Values from experiment

HgBa2CaCu2O6 (P4/mmm, Hg-1212) by measurement -> unit cell c = 12.637 Å